Experimental results

As measured, GaP (zincblende, indirect, 0 K) is found to have a band gap of 2.4 eV. Pb5Sb4S11 was studied experimentally, and its band gap equals 1.32 eV. SnO2 (tetragonal) was studied experimentally, and its band gap equals 3.6 eV. GaAs (90 K) was studied experimentally, and its band gap equals 1.48 eV. MoO3 (direct) was studied experimentally, and its band gap equals 2.9 eV. ZnS (film, chemical bath deposited buffer layer) was studied experimentally, and its band gap equals 3.6 eV. As measured, Bi2O3 (powder, β, phase in a mixed-phase bismuth silicate powder) is found to have a band gap of 2.1 eV. As measured, InSb (approximate value, 77 K) is found to have a band gap of 0.2 eV.